Values from experiment

- BaF2 (Fm-3m, fluorite, Hill average, 298 K): longitudinal speed of sound (lab-measured) 4.342 km/s
- Pb (along [111], 293 K): longitudinal speed of sound (lab-measured) 2.32 km/s
- Mg2SiO4 (Fd-3m, spinel, isotropic aggregate (VRH), 298 K): longitudinal speed of sound (lab-measured) 9.79 km/s
- BaMnF4 (orthorhombic, along a, 298 K): longitudinal speed of sound (lab-measured) 3.9 km/s